Values from experiment

PbMo6S8 (Chevrel phase) by measurement -> superconducting temperature 14.6 K
Bi (film) by measurement -> superconducting temperature 6 K
C (Fd-3m, film, diamond, heavily boron-doped, (111) homoepitaxial film, zero resistance) by measurement -> superconducting temperature 7.4 K
MgB2 (hexagonal) by measurement -> superconducting temperature 39 K
La0.997Tb0.003Al2 by measurement -> superconducting temperature 2.6 K
Bi2Sr2CaCu2O8 (film, Bi-2212, ultrathin film, 2 half-unit-cells thick, on Bi-2201 buffer) by measurement -> superconducting temperature 24 K
LaPd2B2C (I4/mmm, LuNi2B2C type) by measurement -> superconducting temperature 1.8 K
Mo77Ge23 (Pm-3n, A15) by measurement -> superconducting temperature 1.8 K